Q: What magnetic order has been measured for Tb(OH)3 (Er-doped crystal)?
A: ferromagnetic.